Experimental results

Ba0.5Sr1.5K0.5Na0.5Nb5O15 (in the basal plane) | lab-measured | static permittivity 700
CaNd0.5Ta0.5O3 (ceramic, microwave frequency) | lab-measured | static permittivity 24